Reported measurements

Experiment gives GaAs (zincblende, not room temperature) a band gap of 1.52 eV. Experiments find that AlN (direct) has a band gap of 6.3 eV. Experiments find that Cu2Se has a band gap of 1.2 eV. Experiments find that I (approximate) has a band gap of 1.3 eV. Experiment gives CdSe (film, approximate value, polycrystalline film, 300 K) a band gap of 1.8 eV. Experiment gives InP (E0 gap) a band gap of 1.41 eV. Experiments find that SnSe (indirect, bulk) has a band gap of 0.9 eV. Experiment gives P (black, from intrinsic conduction at high temperatures, electrical measurements) a band gap of 0.33 eV. Experiments find that CrSBr (direct, electrical gap, scanning tunnelling spectroscopy) has a band gap of 1.5 eV. Experiments find that SiC (F-43m, 3C, indirect, low temperature) has a band gap of 2.4 eV. Experiments find that ZnSe (298 K) has a band gap of 2.73 eV. Experiments find that PbS (cubic, 298 K) has a band gap of 0.41 eV. Experiments find that B (R-3m, beta-rhombohedral, thermal gap from intrinsic conduction, p-type zone-melted crystal, resistivity versus temperature) has a band gap of 1.39 eV. Experiment gives Te (hexagonal, electrical conductivity) a band gap of 0.32 eV. Experiments find that CdTe (F-43m, sphalerite, conduction minimum at Gamma) has a band gap of 1.5 eV. Experiments find that AlP (approximate value) has a band gap of 2.5 eV.